formula, source, exciton binding energy [eV]
"CdSe (P63mc, wurtzite, B exciton, low temperature)", measured, 0.0167
NaI (78 K), measured, 0.28
WSe2 (monolayer), measured, 0.4
"CdS (P63mc, wurtzite, B exciton)", measured, 0.0295
"KCl (n=1, spin-orbit split-off (j=2) series, hydrogenic fit, 78 K)", measured, 0.965
NaF, measured, 1.5
"Ne (film, solid, n = 1, j = 3/2 exciton, gap minus n = 1 energy, 8 K)", measured, 4.22
"CdS (P63mc, wurtzite, C exciton, at or below 15 K)", measured, 0.0294
"NaF (Frenkel exciton, gap minus lowest exciton energy)", measured, 0.8
Ge (1S1/2 (L6) state), measured, 0.00317
"ZnO (P63mc, wurtzite, A exciton, vapor-grown)", measured, 0.0595
"MoSe2 (monolayer, 2H, exfoliated on SiO2)", measured, 0.5
KI (10 K), measured, 0.36
"CdS (P63mc, wurtzite, B exciton, at or below 15 K)", measured, 0.0295
"Kr (fcc, Wannier series Rydberg from n>1 states; n=1 exciton deviates)", measured, 1.53
"KBr (Frenkel exciton, gap minus lowest exciton energy)", measured, 0.7
ZnTe, measured, 0.0132
"WSe2 (monolayer, 2H, exfoliated on SiO2)", measured, 0.5
"Kr (solid, ground state, gap minus first absorption peak)", measured, 1.5